Values from experiment

[measured] Ni3Ta (polycrystal, tetragonal, phase within multiphase Ni-Al-Ta alloy, dissolves about 2-3 at.% Al): unit cell = a = 3.62 Å